Values from experiment

| composition | linear thermal expansion coefficient [10⁻⁶/K], experimental |
|---|---|
| Al2O3 (R-3c, α, in the basal plane, 301 to 1079 K) | 8.2 |
| Pt0.9Ir0.1 (nominal 10% Ir by weight, 273 to 373 K) | 8.9 |
| MgO (periclase, 293 K) | 10 |
| SiO2 (quartz, along a) | 12 |
| SiO2 (quartz, in the basal plane) | 13 |
| CrOBr (along b, 78 to 300 K) | 20 |
| Ca0.8Sr0.2Zr4P6O24 (ceramic, undried, sintered twice at 1773 K, 293 to 1073 K) | 0.46 |
| Si (high-resistivity) | 2.6 |
| LiB3O5 (powder, orthorhombic, along a, 323 K) | 108 |
| LiYF4 (along a) | 13 |
| Nb (293 K) | 6.9 |
| Al0.5Ga0.5PO4 (low cristobalite, orthorhombic, mean below transition to cubic phase, along c) | 30 |
| SiC (polycrystal, approximate) | 3.7 |
| Cu (engineering-grade copper, 293 to 873 K) | 19 |
| BaZr0.95Y0.05O3 (perovskite, oxygen-deficient (O3-delta), in vacuum, 373 to 1123 K) | 8.8 |
| Cu (polycrystal, mean) | 16 |
| La0.8Ca0.2MnO3 | 10 |
| Mn (273 to 373 K) | 23 |
| TiO2 (axis average (2a+c)/3, 299 to 1383 K) | 9.1 |
| SiO2 (amorphous, fused silica, 293 K) | 0.49 |
| Al (mean from 0 °C, 273.15 to 573.15 K) | 26 |
| Al2O3 (ceramic, technical ceramic) | 7 |
| NaY(WO4)2 (I41/a, scheelite, Yb-doped, along a, 473 to 1273 K) | 8.5 |
| SiO2 (cristobalite, mean over 20-700 C, 293 to 973 K) | 18 |